Reported measurements

Task: give the experimental result for ThN (Fm-3m, NaCl-type).
Answer: pressure derivative of the bulk modulus 4

Q: What pressure derivative of the bulk modulus has been measured for NaAlSiO4 (Pnma, calcium ferrite type, third-order Birch-Murnaghan fit, K0 and K0' both refined)?
A: 4.6.

Q: What pressure derivative of the bulk modulus has been measured for K2CrO4?
A: 6.

Task: give the experimental result for Am (P63/mmc, dhcp, average of Birch and Murnaghan fits).
Answer: pressure derivative of the bulk modulus 6

Task: give the experimental result for Mg2SiO4 (Pnma, polycrystal, α (olivine, forsterite), adiabatic, linear fit to 12.5 GPa, 298 K).
Answer: pressure derivative of the bulk modulus 4.4

Task: give the experimental result for Al2O3 (R-3c, corundum, adiabatic modulus).
Answer: pressure derivative of the bulk modulus 4.3

Q: What pressure derivative of the bulk modulus has been measured for ZnS (F-43m, polycrystal, B3, 10 um grains, fit over 0 to 9 GPa)?
A: 7.

Q: What pressure derivative of the bulk modulus has been measured for CaCO3 (R-3c, calcite, adiabatic modulus, Hill average from measured single-crystal stiffnesses, 298 K)?
A: 5.38.

Task: give the experimental result for ZrO2.
Answer: pressure derivative of the bulk modulus 6.9

Task: give the experimental result for Au (isothermal).
Answer: pressure derivative of the bulk modulus 6

Q: What pressure derivative of the bulk modulus has been measured for CsCl?
A: 5.54.

Q: What pressure derivative of the bulk modulus has been measured for Kr (solid, isothermal, 115 K)?
A: 7.94.

Q: What pressure derivative of the bulk modulus has been measured for NaCl (Fm-3m, NaCl-structure, 800 K)?
A: 6.14.

Task: give the experimental result for Pu (ambient-pressure phase).
Answer: pressure derivative of the bulk modulus 16

Q: What pressure derivative of the bulk modulus has been measured for CaO (Fm-3m, lime, adiabatic bulk modulus, isothermal pressure derivative)?
A: 5.23.

Task: give the experimental result for UAs.
Answer: pressure derivative of the bulk modulus 4.4